Table 4. Bandgap of some solids
Material	$E_g$ (eV)
BaCuTeF	2.3
Ba₃Ge₂O₄Te₃	2.08